Cu3BiSe3 (298 K) | lab-measured | formation enthalpy -156 kJ/mol
Li3PO4 (298.15 K) | lab-measured | formation enthalpy -2100 kJ/mol
Fe(OH)2 (298 K) | lab-measured | formation enthalpy -568 kJ/mol
Ca4Al2Fe2O10 (298 K) | lab-measured | formation enthalpy -5080 kJ/mol
Sm2O3 | lab-measured | formation enthalpy -1830 kJ/mol
Tl2S | lab-measured | formation enthalpy -87 kJ/mol
(NH4)2Cr2O7 (C2/c, 298 K) | lab-measured | formation enthalpy -1790 kJ/mol
CoTe (298 K) | lab-measured | formation enthalpy -39 kJ/mol
Ca(H2PO4)2 (298 K) | lab-measured | formation enthalpy -3100 kJ/mol
GeO2 | lab-measured | formation enthalpy -539 kJ/mol
ZnP2 (tetragonal, 298 K) | lab-measured | formation enthalpy -102 kJ/mol
CuSO4(H2O)5 (triclinic, 298 K) | lab-measured | formation enthalpy -2280 kJ/mol